Experimental results

By experiment, one obtains for AlPO4 (berlinite (α-quartz type), 298 K) a density of 2.618 g/cm³.

Measurements on TaSe2 (R-3m, powder, CdCl2 type, X-ray density) yield a density of 8.593 g/cm³.

Measurements on Ca2(UO2)(CO3)3(H2O)11 (Aea2, liebigite) yield a density of 2.41 g/cm³.

Measurements on Rh (293 K) yield a density of 12.39 g/cm³.

By experiment, one obtains for Zr(OH)4 (powder, amorphous) a density of 3.25 g/cm³.

Measurements on Ca2Fe(CN)6(H2O)12 yield a density of 1.68 g/cm³.

By experiment, one obtains for EuCl3 (hexagonal, 298 K) a density of 4.5 g/cm³.

Measurements on Na2Ti2Si2O9 (ramsayite, specific gravity of mineral) yield a density of 3.43 g/cm³.

By experiment, one obtains for Pt0.958W0.042 a density of 21.3 g/cm³.

By experiment, one obtains for CeS (Fm-3m, NaCl type) a density of 5.98 g/cm³.

Measurements on Pd2Si yield a density of 9.59 g/cm³.

Measurements on K3Lu(OB(OH)2)2(HOPO3)2 (trigonal, calculated from X-ray cell) yield a density of 2.958 g/cm³.

Measurements on SiC (F-43m, 3C) yield a density of 3.213 g/cm³.

By experiment, one obtains for Sr0.7NbO3 (perovskite, from unit-cell volume) a density of 5.321 g/cm³.

By experiment, one obtains for AmI3 a density of 6.9 g/cm³.

Measurements on Ca2GeO4 (I4/mmm, powder, K2NiF4 type, X-ray density, 298 K) yield a density of 4.42 g/cm³.